Experimental results

ThC2 | experimental | thermal conductivity 24 W/(m K)
Rh (Fm-3m, A1) | experimental | thermal conductivity 146 W/(m K)
Lu2O3 (bixbyite, undoped) | experimental | thermal conductivity 12.2 W/(m K)
ZrC (298 K) | experimental | thermal conductivity 18 W/(m K)
SiC (ceramic, sintered) | experimental | thermal conductivity 58.5 W/(m K)
Ni (298 K) | experimental | thermal conductivity 90.5 W/(m K)
Al (298 K) | experimental | thermal conductivity 250 W/(m K)
Ag (fcc, 273 K) | experimental | thermal conductivity 452.87 W/(m K)
Ag | experimental | thermal conductivity 423 W/(m K)
Rh (smoothed fit to data, 2000 K) | experimental | thermal conductivity 111.18 W/(m K)
Co (hcp) | experimental | thermal conductivity 100 W/(m K)
MgO (periclase, 1273 K) | experimental | thermal conductivity 6.4 W/(m K)
Al (99.75% pure, 773 K) | experimental | thermal conductivity 209 W/(m K)
MgO (ceramic, dense, 293 K) | experimental | thermal conductivity 40 W/(m K)
Si3N4 (300 K) | experimental | thermal conductivity 33 W/(m K)
Pd (173 K) | experimental | thermal conductivity 73.34 W/(m K)